Laboratory data

Task: give the experimental result for NaCl.
Answer: melting point 810 °C

Q: What melting point has been measured for HfC (approximate value)?
A: 3890 °C.

Q: What melting point has been measured for NaOH(H2O)3.5 (congruent)?
A: 15 °C.

Q: What melting point has been measured for InP?
A: 1050 °C.